Experimental results

## Y2Fe17 (P63/mmc, Th2Ni17 type)
Lab-measured results
unit cell: a = 8.46 Å, c = 8.31 Å

## Ca2.5Mg0.5Ni9 (R-3m, PuNi3 type)
Lab-measured results
unit cell: a = 5.001 Å, c = 24.177 Å

## Ni2PSn (powder, T5, Ni2PSn type)
Lab-measured results
unit cell: c = 5.088 Å

## U3As4 (body-centred cubic)
Lab-measured results
unit cell: a = 8.507 Å

## LiCrTiO4 (Fd-3m, spinel)
Lab-measured results
unit cell: a = 8.318 Å

## TlMnF4 (monoclinic, 298 K)
Lab-measured results
unit cell: a = 5.397 Å, b = 5.441 Å, c = 12.484 Å

## RbTiOAsO4
Lab-measured results
unit cell: a = 13.243 Å

## BaMn2FeO(Si2O7)(OH) (orthoericssonite)
Lab-measured results
unit cell: a = 20.23 Å, b = 6.979 Å, c = 5.392 Å

## La2CuO4 (powder, orthorhombic, heat-treated 950 C, oxygen-deficient, 10 K)
Lab-measured results
unit cell: a = 5.333 Å

## YB(OH)4CO3 (moydite-(Y))
Lab-measured results
unit cell: a = 9.08 Å, b = 12.222 Å, c = 8.911 Å

## Ti2AlN (H phase, 373 K)
Lab-measured results
unit cell: a = 2.99 Å, c = 13.613 Å

## RhGe (P213, FeSi type (B20))
Lab-measured results
unit cell: a = 4.862 Å

## CsCoF3 (P63/mmc, 6H)
Lab-measured results
unit cell: a = 6.09 Å, c = 14.67 Å

## FeSbS (gudmundite, monoclinic)
Lab-measured results
unit cell: a = 10 Å, b = 5.93 Å, c = 6.73 Å

## Cu2NiSn (Fm-3m, Cu2AlMn type (L21))
Lab-measured results
unit cell: a = 5.92 Å

## BeNaPO4 (beryllonite)
Lab-measured results
unit cell: a = 8.178 Å, b = 7.818 Å, c = 14.114 Å

## KZnBr3(H2O)2 (β)
Lab-measured results
unit cell: a = 9.327 Å, b = 13.067 Å, c = 6.786 Å

## Cu3PS3Se (powder, orthorhombic)
Lab-measured results
unit cell: a = 7.395 Å, b = 6.408 Å, c = 6.143 Å

## PbMoO4 (I41/a, scheelite, 298 K)
Lab-measured results
unit cell: a = 5.44 Å, c = 12.11 Å

## CuMn2O4 (spinel)
Lab-measured results
unit cell: a = 8.31 Å

## Sr(Cr0.5Os0.5)O3 ((NH4)3FeF6 type)
Lab-measured results
unit cell: a = 7.84 Å

## PaF5
Lab-measured results
unit cell: a = 11.53 Å, b = 11.53 Å, c = 5.19 Å

## Li3PaO4 (tetragonal)
Lab-measured results
unit cell: a = 4.52 Å, c = 8.48 Å

## Co2B (I4/mcm, powder, CuAl2 type)
Lab-measured results
unit cell: a = 5.016 Å, c = 4.22 Å

## K2PbCu(NO2)6 (cubic)
Lab-measured results
unit cell: a = 10.6 Å

## UAlMn (P63/mmc, MgZn2 type (C14))
Lab-measured results
unit cell: c = 8.27 Å

## PtSe2 (P-3m1, powder, Cd(OH)2 type, 293 K)
Lab-measured results
unit cell: a = 3.728 Å, c = 5.081 Å

## Si (P63/mmc, 4H)
Lab-measured results
unit cell: a = 3.84 Å, c = 12.59 Å

## Np (α, Pmcn setting)
Lab-measured results
unit cell: a = 4.72 Å, b = 4.89 Å

## Na4Ge9O20 (I41/a)
Lab-measured results
unit cell: a = 15.026 Å, c = 7.397 Å

## Tl4GeS4 (monoclinic)
Lab-measured results
unit cell: b = 11.248 Å

## Sn (cubic (FCC lattice))
Lab-measured results
unit cell: a = 6.491 Å